The energy gap is 2.42 eV for SrHgGeSe₄ and 1.8 eV for AgGaSe₂.